By experiment, one obtains for AlCoCrFeNi (polycrystal, bcc, as-cast, before nitriding) a Vickers hardness of 522 kgf/mm². Measurements on Mo3Si (Pm-3n, A15, 100 g load) yield a Vickers hardness of 1310 kgf/mm². By experiment, one obtains for Ti (P63/mmc, polycrystal, α (hcp), annealed, high-purity iodide Ti (99.9%)) a Vickers hardness of 105 kgf/mm². Measurements on Cr3Si yield a Vickers hardness of 1005 kgf/mm².